Al2O3 (sapphire) | measured | thermal conductivity 36 W/(m K)
B (rhombohedral, 298 K) | measured | thermal conductivity 27 W/(m K)
SiO2 (amorphous, 195 K) | measured | thermal conductivity 1.16 W/(m K)
PbBi2S4 (galenobismutite, 710 K) | measured | thermal conductivity 0.57 W/(m K)